compound, source, Grüneisen parameter
Sb2Te3 (270 K), experimental, 2.3
"RbCl (Fm-3m, rock salt, 295 K)", experimental, 1.6
"UO2 (Fm-3m, fluorite, 293 K)", experimental, 2.2
"LiF (Fm-3m, NaCl structure)", experimental, 1.6
MgO (298 K), experimental, 1.6
Fe2O3 (hematite), experimental, 1.9
AgCl (298 K), experimental, 1.9
Ag, experimental, 2.5
"Pd (Fm-3m, fcc, 293 K)", experimental, 2.4
"Cu (derived from tabulated expansion, bulk modulus, density and specific heat)", experimental, 2
"Pb (from expansion, compressibility and specific heat)", experimental, 2.4
"Al2O3 (R-3c, α-Al2O3 (trigonal), from Hill average bulk modulus, 298 K)", experimental, 1.3
Cu, experimental, 2
"CsBr (CsCl type, 80 K)", experimental, 2.1
Au (293 K), experimental, 3
Ba, experimental, 0.55
"Ho (P63/mmc, hcp)", experimental, 0.8
"Ge (Fd-3m, diamond, low-temperature limit, from thermal expansion)", experimental, 0.5
"RbI (Fm-3m, rock-salt, thermodynamic, from thermal expansion, compressibility and specific heat)", experimental, 1.5
"Cu (nominal value, 300 K)", experimental, 1.9
Na, experimental, 1.1
"NbO2 (tetragonal, thermodynamic, from measured expansion, bulk modulus and heat capacity, 296 K)", experimental, 1.2
"Li (heat capacity taken from Debye model, 298 K)", experimental, 1.1
Cu (298 K), experimental, 1.9
Yb (fcc), experimental, 1
"KCl (polycrystal, low-temperature limit)", experimental, 0.32
"SnO2 (P42/mnm, rutile, thermodynamic, from measured expansion, bulk modulus and heat capacity, 298 K)", experimental, 0.89
"Al (ambient density, from static thermodynamic data)", experimental, 2.2
"Mg2SiO4 (forsterite, principal value, approximate, along c, 300 K)", experimental, 1.2
"RbI (Fm-3m, NaCl structure, low-temperature limit (T to 0 K))", experimental, -0.18
"Ni (Fm-3m, fcc, from thermal expansion, bulk modulus and heat capacity)", experimental, 1.8
Si (298 K), experimental, 0.45